Laboratory data

According to lab measurements, YbFeZn5O8 (R-3m, (1,5)-type) has a unit cell of a = 3.328 Å, c = 56.5 Å.

According to lab measurements, SbSeI (298 K) has a unit cell of a = 8.65 Å, b = 10.38 Å, c = 4.12 Å.

In the laboratory, Tl2FeF4 (I4/mmm, K2NiF4 type) shows a unit cell of a = 4.194 Å, c = 13.91 Å.

In the laboratory, Ag2Te (high-temperature, fcc, 428 K) shows a unit cell of a = 6.64 Å.

According to lab measurements, RhSn2 (I4/mcm, high-temperature form, CuAl2 type (C16)) has a unit cell of a = 6.412 Å, c = 5.655 Å.

According to lab measurements, Na2CsC60 (fcc, sample No. 1 of same nominal composition) has a unit cell of a = 14.132 Å.

In the laboratory, K3Na(SO4)2 (P-3m1, glaserite) shows a unit cell of a = 5.65 Å, c = 7.29 Å.

In the laboratory, ZnIn2Te4 (I-4, defect chalcopyrite, 298 K) shows a unit cell of a = 6.11 Å, c = 12.2 Å.

In the laboratory, MnTe (P63mc, wurtzite, 298 K) shows a unit cell of a = 4.48 Å, c = 7.32 Å.

In the laboratory, Ba8Ag4.4Ge41.3 (clathrate type I, 298 K) shows a unit cell of a = 10.829 Å.

According to lab measurements, KAl11O17 (P63/mmc, beta alumina) has a unit cell of a = 5.58 Å, c = 22.67 Å.

According to lab measurements, CsCN (CsCl type) has a unit cell of a = 4.25 Å.